Measured properties

Measurements on Al2S3 (hexagonal, 298 K) yield a standard entropy of 123.4 J/(mol K).
Measurements on NH4NO3 (orthorhombic, 298 K) yield a standard entropy of 151 J/(mol K).
Measurements on Be2SiO4 (R-3, phenacite, 298 K) yield a standard entropy of 64.3 J/(mol K).
By experiment, one obtains for NaVO3 (monoclinic, 298 K) a standard entropy of 114 J/(mol K).
Measurements on BN (hexagonal, 298 K) yield a standard entropy of 14.8 J/(mol K).
By experiment, one obtains for MnCl2 (CdCl2 type, 298 K) a standard entropy of 118.2 J/(mol K).
Measurements on Mo2C (298 K) yield a standard entropy of 65.689 J/(mol K).
By experiment, one obtains for CrCl2 (298 K) a standard entropy of 115 J/(mol K).
By experiment, one obtains for UO3(H2O) (Pbca, β, 298.15 K) a standard entropy of 125.9 J/(mol K).
Measurements on Na (298 K) yield a standard entropy of 51.21 J/(mol K).
By experiment, one obtains for ZnCO3 (R-3c, smithsonite, 298 K) a standard entropy of 81.19 J/(mol K).
By experiment, one obtains for TiF3 (R-3c, 298.15 K) a standard entropy of 87.8 J/(mol K).
By experiment, one obtains for CsNO3 (298 K) a standard entropy of 154 J/(mol K).
By experiment, one obtains for Lu2O3 (cubic, 298 K) a standard entropy of 110 J/(mol K).
By experiment, one obtains for InSb (F-43m, zincblende, 298 K) a standard entropy of 86.2 J/(mol K).
By experiment, one obtains for Ag2FeGeSe4 (first of two phase regions, 298 K) a standard entropy of 307 J/(mol K).
By experiment, one obtains for NaF (Fm-3m, villiaumite) a standard entropy of 51.3 J/(mol K).
By experiment, one obtains for TiO (cubic, 298 K) a standard entropy of 35 J/(mol K).
Measurements on NiGa2O4 (298 K) yield a standard entropy of 130.2 J/(mol K).
Measurements on CrF3 (hexagonal, 298 K) yield a standard entropy of 94.1 J/(mol K).
Measurements on ZnO (298 K) yield a standard entropy of 43.16 J/(mol K).
Measurements on SiO2 (crII, crystalline, low-temperature phase, 298.15 K) yield a standard entropy of 41.46 J/(mol K).
Measurements on CoO (298 K) yield a standard entropy of 52.93 J/(mol K).
Measurements on CaMg(CO3)2 (R-3, dolomite, assessed for consistency with phase equilibria, 298 K) yield a standard entropy of 154.89 J/(mol K).
By experiment, one obtains for FeS (P-62c, troilite, 298 K) a standard entropy of 60.29 J/(mol K).
Measurements on Ag2CrO4 (orthorhombic, 298 K) yield a standard entropy of 218 J/(mol K).
By experiment, one obtains for Be(OH)2 (β, 298 K) a standard entropy of 45.5 J/(mol K).
By experiment, one obtains for Na2B8O13 (monoclinic, 298 K) a standard entropy of 276.1 J/(mol K).
By experiment, one obtains for Na2H2P2O7 (monoclinic, 298 K) a standard entropy of 220 J/(mol K).
By experiment, one obtains for LiAlO2 (298 K) a standard entropy of 53.3 J/(mol K).
Measurements on Sn (298.15 K) yield a standard entropy of 51.5 J/(mol K).
By experiment, one obtains for Ba(BrO3)2 a standard entropy of 242.67 J/(mol K).